| Material | E_g (eV) |
|---|---|
| Hg₃Te₂Br₂ | 2.7 |
| AgAlTe₂ | 2.27 |